AsPd2
Band gap: 0 eV

FePd3
Band gap: 0 eV

PdSe
Band gap: 0.2 eV

Cs2PdBr6
Band gap: 1.6 eV